By experiment, one obtains for Zn4(PO4)2(OH)2(H2O)3 (spencerite, specific gravity) a density of 3.14 g/cm³.
Measurements on As (yellow, cubic, 291 K) yield a density of 2.026 g/cm³.
Measurements on Cu2GeS3 (high-temperature) yield a density of 4.45 g/cm³.
By experiment, one obtains for Mg2(PO4)F (wagnerite, 298 K) a density of 3.15 g/cm³.